LaMgZn2 (polycrystal, small unidentified impurity phases present, 298 K) | experimental | unit cell a = 7.101 Å
RhAsTe (pyrite type, 298 K) | experimental | unit cell a = 6.165 Å
LuGaZn3O6 (R-3m, (1,3)-type) | experimental | unit cell a = 3.344 Å, c = 40.88 Å
Cs2PdCl6 (Fm-3m, K2PtCl6 type) | experimental | unit cell a = 10.16 Å
NdO (fcc monoxide) | experimental | unit cell a = 4.994 Å
MgGa2O4 (Fd-3m, polycrystal, spinel) | experimental | unit cell a = 8.28 Å
PbSO3 (orthorhombic) | experimental | unit cell b = 5.488 Å
Co (hcp) | experimental | unit cell a = 2.519 Å
EuSe (Fm-3m, cubic, 298.15 K) | experimental | unit cell a = 6.194 Å
NdAuIn (P-62m, Fe2P type) | experimental | unit cell a = 7.719 Å, c = 4.124 Å
Cu3In2(PO4)4 (monoclinic) | experimental | unit cell a = 8.907 Å, b = 8.827 Å, c = 7.881 Å
Pb10(OH)2(PO4)6 (apatite) | experimental | unit cell a = 9.9 Å